The energy gap of TaSe₃ is 0 eV, as it is metallic.

Ba₂BiInSe₅ is known to have an energy gap of about 1.4 eV.